composition	defect level below the conduction band (experimental) [eV]
Si (deep level of multiply occupiable impurity, for Au)	0.54
GaN (donor, extended-defect behaviour, likely linked to dislocations, for N vacancy)	0.23
Si (donor, interstitial, for Hf)	0.4
SiC (film, 4H, Z1/2 center, associated with carbon vacancy, for C vacancy)	0.67
Si (ion-implanted at Si-SiO2 interface, for Co)	0.63
GaP (deep electron trap, thermal ionisation energy extrapolated to zero field, corrected for recapture, n-type, for nitrogen-related defect)	0.455
GaAs (deep acceptor, Cr3+/Cr2+ transition, Ga site, for Cr)	0.79
GaAs (V3+/V2+ transition, V on Ga site, for V)	0.15
Si (donor, interstitial site, n-type, for interstitial Cr)	0.22
GaAs (deep acceptor, for Cr)	0.8
Ge (donor, rounded value given jointly for P, As and Sb, for Sb)	0.01
KBr (thermal ionization energy of F' centre, from thermal lifetime, for F' centre (anion vacancy with two electrons))	0.43